It takes approximately 4.23 eV to lift an electron across the energy gap of plumbous bromide (PbBr2).

With an energy gap of 2.39 eV, Pb2V2Se2O11 is a semiconductor.